Laboratory data

formula, source, Young's modulus [GPa]
"Cu (polycrystal, annealed, 98.82% Cu)", measured, 116.04
"Cu (Fm-3m, polycrystal, fcc, electrodeposited, 99.8% pure)", measured, 110
ZnO, measured, 122
ZnO (303 K), measured, 120
"SiC (film, polycrystalline, (110)-textured columnar grains)", measured, 349
"Au (derived from single-crystal elastic compliances, along [100])", measured, 42.9
"Co (α, hcp)", measured, 213
"Pd (polycrystal, 293 K)", measured, 123